Laboratory data

[measured] Ni (Fm-3m, (111) face, fcc, single-crystal shear modulus for slip in the {111} plane, not polycrystal average): shear modulus = 68 GPa
[measured] Cr (polycrystal, bcc): shear modulus = 115 GPa